Measured properties

[measured] PtSnS (orthorhombic): density = 10.06 g/cm³
[measured] Be (wire or fibre, typical value): density = 1.85 g/cm³
[measured] Ca(Cr0.5Ta0.5)O3 (perovskite-type): density = 5.951 g/cm³
[measured] Na5B2P3O13 (C2): density = 2.68 g/cm³
[measured] Al2SiO5 (andalusite, specific gravity of mineral): density = 3.15 g/cm³
[measured] SiC (reinforcement particles): density = 3.2 g/cm³
[measured] AgTl3Pb4As11Sb9S36 (écrinsite, triclinic, calculated from X-ray cell): density = 4.96 g/cm³
[measured] ZrSiO4 (I41/amd, zircon, specific gravity of natural mineral): density = 4.7 g/cm³
[measured] Nd (P63/mmc, α-La type, 298 K): density = 7.01 g/cm³
[measured] CuS (covellite): density = 4.8 g/cm³
[measured] Cu (Fm-3m, fcc, 99.999% Cu, 293 K): density = 8.959 g/cm³
[measured] Fe3O4 (Fd-3m, magnetite, given as specific gravity): density = 5.2 g/cm³
[measured] KH (Fm-3m, rock salt, X-ray density): density = 1.43 g/cm³
[measured] TaC: density = 14.47 g/cm³
[measured] CrSb2 (Pnnm, loellingite): density = 7.24 g/cm³
[measured] Be3Al2Si6O18 (beryl, natural aquamarine or heliodor): density = 2.69 g/cm³
[measured] Cu9Al4 (P-43m, D8_3): density = 6.85 g/cm³
[measured] Mn0.10Ti0.90O (Fm-3m, NaCl type, X-ray, vacancies not counted): density = 5.96 g/cm³
[measured] Ba (printed as specific gravity, 293 K): density = 3.6 g/cm³
[measured] CuCl (F-43m, γ, zincblende): density = 4.14 g/cm³
[measured] BeCl2 (α' (metastable, orthorhombic body-centred, SiS2 type)): density = 1.899 g/cm³
[measured] MgSiO3 (P21/c, clinoenstatite, theoretical density): density = 3.19 g/cm³
[measured] NH4B5O6(OH)4 (P21/c, larderellite): density = 1.905 g/cm³
[measured] MnB4 (monoclinic, theoretical density): density = 4.45 g/cm³
[measured] CaHo2Se4 (rhombohedral): density = 5.75 g/cm³
[measured] Cr (initial density of shock-wave samples): density = 7.1 g/cm³
[measured] (K0.77Na0.16Ba0.05)Mg3(Al1.05Si2.95)O10(OH)0.7F1.3 (C2/m, phlogopite 1M, from X-ray cell): density = 2.872 g/cm³
[measured] EuCl2: density = 4.89 g/cm³
[measured] Si3O6(H2O) (silhydrite): density = 2.14 g/cm³
[measured] Al3(PO4)2(OH)3(H2O)5 (wavellite): density = 2.33 g/cm³
[measured] Al2O3 (R-3c, corundum, approximate): density = 4 g/cm³
[measured] ZnS (sphalerite): density = 4.089 g/cm³